Experimental results

KFe4Si3O10(OH)2 (ferriannite-1M, 298 K) by measurement -> unit cell a = 5.43 Å, b = 9.4 Å, c = 10.34 Å
TbCoO3 (orthorhombic) by measurement -> unit cell a = 5.2 Å, b = 5.39 Å, c = 7.42 Å
NbH0.7 (β, body-centred cubic) by measurement -> unit cell a = 3.4 Å
Ge30.5Sn7.7P7.75I7.88 (clathrate-I) by measurement -> unit cell a = 10.72 Å
K2CaCo(NO2)6 by measurement -> unit cell a = 10.19 Å
Tl2Pd3PtS6 (hexagonal) by measurement -> unit cell a = 12.07 Å, c = 18.26 Å
Si (cubic) by measurement -> unit cell a = 5.43 Å
NiZn (Pm-3m, β, CsCl type, high-temperature phase) by measurement -> unit cell a = 2.91 Å
Ho2(W0.6667V1.3333)O7 (Fd-3m, cubic) by measurement -> unit cell a = 10.16 Å
LuGaCuO4 (R-3m, (1,1)-type) by measurement -> unit cell a = 3.44 Å
Co (P63/mmc, alpha, hcp, 298 K) by measurement -> unit cell a = 2.51 Å
CuYbPbSe3 (orthorhombic) by measurement -> unit cell b = 4.03 Å